| compound | resistivity [μΩ cm], lab-measured |
|---|---|
| MoSi2 (approximate) | 15 |
| Pb2Ir2O7 (Fd-3m, pyrochlore, nominal, oxygen content 7-x, 300 K) | 200 |
| Li (bcc) | 8.5 |
| Au (293 K) | 2.35 |
| Al (hard drawn, 293 K) | 2.92 |
| Al (99.996% purity, annealed, 293 K) | 2.67 |
| Ba (293 K) | 39 |
| As (polycrystal, 298 K) | 31.7 |
| UN0.70C0.30 (298 K) | 123 |
| Nb2N (β, hexagonal close-packed) | 142 |
| Pu (γ, 505 K) | 107.8 |
| UGa2 (300 K) | 325 |
| Ir (residual resistivity subtracted, 273 K) | 4.65 |
| Fe0.86Pt0.14 (quenched alloy, 63.8 wt% Fe, 298 K) | 41 |
| In (body-centred tetragonal, along c, 273 K) | 7.9 |
| IrO2 (300 K) | 50 |
| Ag0.798Pd0.202 | 10.1 |
| Ag0.597Pd0.403 (60 wt% Ag, 300 K) | 21.2 |
| Cu (conductivity, high purity, approximate, 300 K) | 1.67 |
| Cu0.978Ni0.022 (fcc solid solution) | 4.48 |
| Mg (P63/mmc, hcp, in the basal plane) | 4.53 |
| Al0.989Mg0.011 (polycrystal, 273 K) | 2.96 |
| Co85Zr5Nb10 (amorphous, film, approximate value) | 150 |
| Li (86 K) | 1.34 |